Reported measurements

formula	refractive index (measured)
BaTiO3 (at 589 nm, biaxial crystal, least principal value, 363 K)	2.4
Be3Al2Si6O18 (beryl, mean of principal indices)	1.56
Rb2SeO4 (at 671 nm, orthorhombic, middle principal value)	1.5504
LiAlSiO4 (at 589 nm, greatest principal value)	1.586
K2PbCu4O2(SO4)4 (P21/c, at 589 nm, eleomelanite, natural crystal with minor Ca, middle principal value)	1.715
KBF4 (at 589 nm, orthorhombic, greatest principal value, 298 K)	1.325
SiO2 (quartz, optical frequencies)	1.544
Mn2SiO4 (Pnma, at 589 nm, tephroite, greatest principal value)	1.82